Reported measurements

formula, source, unit cell
"KH (Fm-3m, NaCl type)", lab-measured, a = 5.704 Å
"K3CrO4 (P213, powder, γ)", lab-measured, a = 8.307 Å